Reported measurements

composition, source, reflectance [%]
"NiSb (P63/mmc, at 650 nm, breithauptite, R'e, apparent extraordinary ray, along c)", measured, 51
GaP (at 568.7 nm), measured, 30
"Pb4FeSb6S14 (at 400 nm, jamesonite, mean over grains, unpolarised, in air)", measured, 34.8
"Cu (Fm-3m, at 5000 nm, fcc)", measured, 98.9
"FeSb2S4 (at 546 nm, berthierite, R2, higher-reflectance polarisation, in air)", measured, 42.3
"Rh (film, at 600 nm, freshly evaporated mirror coating, normal incidence)", measured, 79.7
"IrAs2 (P21/c, at 470 nm, iridarsenite, R1, natural grain with minor Ru)", measured, 47.2
"Ti (film, at 340 nm, vapour-deposited on aluminium foil, 80-100 nm thick, read from smooth curve, 298 K)", measured, 31.5
"Cu (film, at 650 nm)", measured, 96.6
"CaMn2O4 (at 589 nm, marokite, maximum of anisotropic reflectance, polished section)", measured, 18.7
"CaWO4 (I41/a, scheelite, visible light)", measured, 10
"PdCuBiS3 (Pnma, at 650 nm, malyshevite, R1 polarisation)", measured, 37.4
"Ni (film, at 1500 nm, freshly evaporated)", measured, 79
"Cu2FeSnS4 (at 540 nm, stannite, maximum)", measured, 29
"PbS (galena, visible light)", measured, 43.5
PbSe (at 1240 nm), measured, 44
"Ag11Hg2 (I-43m, at 546 nm, eugenite)", measured, 80.1
"CaFe3Si2O8(OH) (at 640 nm, ilvaite, R2, maximum for polarised light)", measured, 9.8
"GaAs (at 500 nm, 298 K)", measured, 39
"Al (film, at 600 nm, 298 K)", measured, 90.3
"CdS (P63mc, at 540 nm, greenockite (wurtzite))", measured, 19.7
"Pb (Fm-3m, at 589 nm, fcc)", measured, 62
"Ag (film, at 220 nm, freshly evaporated)", measured, 28
Cu (at 500 nm), measured, 62
"InAs (F-43m, at 413.3 nm, zincblende, derived from measured dielectric function)", measured, 41.2
"Pb (at 650 nm, polished surface, 293 K)", measured, 67
"C (at 600 nm, graphite, mean over randomly oriented grains, unpolarised, in air)", measured, 13.4
"MnOOH (at 650 nm, manganite (γ), greatest principal value)", measured, 19.4
"MgAl2O4 (at 650 nm, spinel, natural mineral)", measured, 6.7
"Ni (at 385 nm, electrolytic, polished)", measured, 49.6
"Rh (at 700 nm, polished surface)", measured, 81
"TlBr (at 172800 nm, reststrahlen peak maximum, 298 K)", measured, 91